Reported measurements

- SmBa2Cu3O7.11 (orthorhombic, as grown under 1 atm O2): unit cell (lab-measured) a = 3.85 Å, b = 3.9 Å, c = 11.72 Å
- MnIn0.6Cr1.4S4 (Fd-3m, spinel): unit cell (lab-measured) a = 10.3 Å
- Mg2Tm (P63/mmc, MgZn2 type): unit cell (lab-measured) c = 9.7 Å
- Mn(H2O)6SiF6 (S6_1): unit cell (lab-measured) a = 9.68 Å, c = 9.77 Å